As measured, ZnGa6Pb5S15 (orthorhombic, calculated from X-ray cell) is found to have a density of 5.4 g/cm³.
As measured, Zn2TiO4 (cubic) is found to have a density of 5.1 g/cm³.
Co (average of listed range, 298 K) was studied experimentally, and its density equals 8.7 g/cm³.
Ga2O3 (R-3c, corundum) was studied experimentally, and its density equals 6.4 g/cm³.
Ti (P63/mmc, α, close packed hexagonal, theoretical density from lattice constants, 293 K) was studied experimentally, and its density equals 4.5 g/cm³.
As measured, Sm3S4 is found to have a density of 6.1 g/cm³.
Cu0.854Zn0.146 (15 wt% Zn) was studied experimentally, and its density equals 8.8 g/cm³.
Na3PS4 (cubic, approximate value) was studied experimentally, and its density equals 2.2 g/cm³.